| compound | density [g/cm³], measured |
|---|---|
| CuCrSnS4 (Fd-3m, spinel) | 4.587 |